Values from experiment

formula & method & linear thermal expansion coefficient [10⁻⁶/K] \\
\hline
H2O (ice, 223 K) & experiment & 45 \\
BeO (P63mc, ceramic, wurtzite, 99.5% purity, 298 to 673 K) & experiment & 8 \\
Al2TiO5 (ceramic, microcracked sintered ceramic, no additives, 298 to 1273 K) & experiment & -0.55 \\
Cu (overhead line conductor wire) & experiment & 17 \\
Si (substrate, along [100]) & experiment & 2.4 \\
LaBa0.5Sr0.5Co2O5 (ceramic, A-site ordered double perovskite, tetragonal, oxygen content 5+delta, includes expansion from oxygen loss, 303 to 1123 K) & experiment & 26.2 \\
ZrB2 (ceramic, 298 to 1273 K) & experiment & 6.9 \\
InP (300 K) & experiment & 4.5 \\
Si (rounded, used for cooling from about 350 C to room temperature) & experiment & 3 \\
LaCr0.8Ni0.2O3 (ceramic) & experiment & 11.2 \\
CaMgSiO4 (along a) & experiment & 13.6 \\
CdCO3 (along c) & experiment & 19 \\
YBa2Cu3O7 (optimal oxygen content, O7-δ, along c, 293 K) & experiment & 18.5 \\
Mg (polycrystal, 293 to 773 K) & experiment & 29.8 \\
Mo (bcc, 873 K) & experiment & 5.8 \\
VC0.89 (disordered B1, disordered, at order-disorder transition, 1413 K) & experiment & 15.2 \\
Mg2Al4Si5O18 (ceramic, α-cordierite, sintered combustion-derived powder, up to 97% dense, 293 to 823 K) & experiment & 1.5 \\
Pd (Fm-3m, fcc, 298 to 1273 K) & experiment & 13.95 \\
Zr (standard conditions) & experiment & 5.7 \\
Cd (in the basal plane, 400 K) & experiment & 25.8 \\
Co0.969Mo0.031 (well annealed, 5 wt% Mo, provisional values, 750 K) & experiment & 12.5 \\
LiI & experiment & 59 \\
Ru (along c, 423 K) & experiment & 9.3 \\
Bi (along a, 100 K) & experiment & 9.9 \\
GeO2 (along c, 300 K) & experiment & 2 \\
Cu (polycrystal, commercially pure, 293 to 473 K) & experiment & 17.28 \\
CO2 (solid, 123 K) & experiment & 221 \\
Ti (14 K) & experiment & 0.044 \\
Cu (fcc, oxygen-free copper, 293 K) & experiment & 16.5 \\
BeO (mean coefficient, 278 K) & experiment & 5.4 \\
Si3N4 (ceramic, sintered, 313 to 1073 K) & experiment & 3.1 \\
In (along c, 200 K) & experiment & 5.9 \\